Reported measurements

[lab-measured] CdGa2S4 (298 K): standard entropy = 226 J/(mol K)
[lab-measured] SrUO4 (α (rhombohedral), 298.15 K): standard entropy = 153 J/(mol K)
[lab-measured] Cs2O (298.15 K): standard entropy = 147 J/(mol K)
[lab-measured] Zn (P63/mmc, hcp, 298 K): standard entropy = 41 J/(mol K)
[lab-measured] NiSb (hexagonal, 298 K): standard entropy = 78 J/(mol K)
[lab-measured] ZrSiO4 (298 K): standard entropy = 85 J/(mol K)
[lab-measured] Rb (Im-3m, bcc, 298 K): standard entropy = 77 J/(mol K)
[lab-measured] CaSO4(H2O)2 (selenite): standard entropy = 194 J/(mol K)
[lab-measured] Mn2O3 (bixbyite, 298.15 K): standard entropy = 114 J/(mol K)
[lab-measured] PbSnSb4S8 (298 K): standard entropy = 531 J/(mol K)
[lab-measured] Al2SiO5 (andalusite, 298.15 K): standard entropy = 93 J/(mol K)
[lab-measured] SiO2 (alpha quartz, 298 K): standard entropy = 42 J/(mol K)
[lab-measured] TbCl3(H2O)6 (298 K): standard entropy = 403 J/(mol K)
[lab-measured] Zr (298 K): standard entropy = 39 J/(mol K)
[lab-measured] FeSe2 (298 K): standard entropy = 87 J/(mol K)
[lab-measured] Fe2N (298 K): standard entropy = 101 J/(mol K)